Reported measurements

compound	magnetic anisotropy constant (measured) [MJ/m³]
Co (hexagonal, uniaxial constant)	0.51
FePt (P4/mmm, film, L1_0, Fe/Fe30.5Pt69.5 multilayer annealed at 800 C)	3.5
SrFe12O19 (M-type hexaferrite, K1, uniaxial, approximate, along c, 300 K)	0.35
Fe2.69Ti0.31O4 (298 K)	-0.0181